Values from experiment

formula & method & microindentation hardness [kgf/mm²] \\
\hline
UO2 & experiment & 600 \\
Ni2Si (773 K) & experiment & 320 \\